Laboratory data

## GdAu2 (I4/mmm, MoSi2 type)
Lab-measured results
unit cell: a = 3.732 Å, c = 9.014 Å

## Cd0.263Hg0.737 (ω, tetragonal)
Lab-measured results
unit cell: a = 3.926 Å, c = 2.906 Å

## BaH2 (PbCl2-like, Pbnm axis setting)
Lab-measured results
unit cell: a = 7.829 Å, b = 6.788 Å, c = 4.167 Å

## Mg12NdY (β′, body-centred orthorhombic, precipitate in WE-series Mg alloy)
Lab-measured results
unit cell: a = 6.4 Å, b = 22.23 Å, c = 5.21 Å

## CsSm(SO4)2 (monoclinic, B2 setting, unique axis c)
Lab-measured results
unit cell: a = 9.395 Å, b = 7.756 Å, c = 5.396 Å

## MnSb (P63/mmc, NiAs type, 298 K)
Lab-measured results
unit cell: a = 4.15 Å, c = 5.78 Å

## Ca(La0.5Nb0.5)O3 (perovskite, monoclinic)
Lab-measured results
unit cell: a = 4.07 Å, b = 4.07 Å, c = 4.07 Å

## KCrS2 (R-3m, F5_1 type)
Lab-measured results
unit cell: a = 3.62 Å, c = 21.2 Å

## CuGaS2 (I-42d, chalcopyrite, 300 K)
Lab-measured results
unit cell: a = 5.35 Å

## YFe2O4 (R-3m, (1,1)-type)
Lab-measured results
unit cell: c = 24.81 Å

## Os (P63/mmc, hcp (A3), 298 K)
Lab-measured results
unit cell: a = 2.733 Å, c = 4.319 Å

## Ce2Li2Ge3 (Ce2Li2Ge3 type)
Lab-measured results
unit cell: a = 4.48 Å, b = 18.846 Å, c = 6.957 Å

## KBrF4 (I4/mcm, KBrF4 type)
Lab-measured results
unit cell: a = 6.174 Å, c = 11.103 Å

## Nb0.412Rh0.588 (α4, B19 (AuCd type))
Lab-measured results
unit cell: a = 2.813 Å, b = 4.808 Å, c = 4.51 Å

## B4Cl4 (P42/nmc)
Lab-measured results
unit cell: a = 8.09 Å, c = 5.45 Å

## LaMn0.9Li0.1O3 (ceramic, rhombohedral, nominal composition, hexagonal axes, sintered at 1300 C)
Lab-measured results
unit cell: a = 5.524 Å, c = 13.305 Å

## ZrSiS (tetragonal)
Lab-measured results
unit cell: c = 8.07 Å

## Al8Cu4Er (I4/mmm, Mn12Th type)
Lab-measured results
unit cell: a = 8.712 Å, c = 5.13 Å

## Sn2OSO4 (P-421c, tetragonal)
Lab-measured results
unit cell: a = 10.93 Å, c = 8.931 Å

## Cu2SiS3 (monoclinic)
Lab-measured results
unit cell: a = 6.332 Å

## La (Fm-3m, β, fcc, 298 K)
Lab-measured results
unit cell: a = 5.307 Å

## ZrH1.92 (ε, face-centred tetragonal cell, in two-phase Zr-Y hydride, 298 K)
Lab-measured results
unit cell: a = 4.972 Å

## Nb0.471Ti0.223Zr0.306 (Im-3m, β (bcc))
Lab-measured results
unit cell: a = 3.354 Å

## Ag3SbS3 (R3c, pyrargyrite)
Lab-measured results
unit cell: a = 11.06 Å, c = 8.73 Å

## BaRuO3 (P63/mmc, 6H)
Lab-measured results
unit cell: a = 5.71 Å, c = 14 Å

## Np2C3 (I-43d, Pu2C3 type)
Lab-measured results
unit cell: a = 8.102 Å

## Mn0.774Ga0.226 (fcc, quenched from 850 °C, 298 K)
Lab-measured results
unit cell: a = 3.75 Å

## P4S5 (α, monoclinic)
Lab-measured results
unit cell: a = 6.412 Å, b = 10.903 Å, c = 6.694 Å

## Li2Mg2Ge2S6
Lab-measured results
unit cell: a = 6.259 Å, c = 6.63 Å

## Pb(Fe0.5Ta0.5)O3
Lab-measured results
unit cell: a = 4.011 Å

## In2ZnSe4 (I-42m, defect zincblende, MgIn2Te4 type)
Lab-measured results
unit cell: a = 5.71 Å, c = 11.449 Å

## Na3K6Sb(AlSb3) (hexagonal)
Lab-measured results
unit cell: a = 10.168 Å, c = 10.527 Å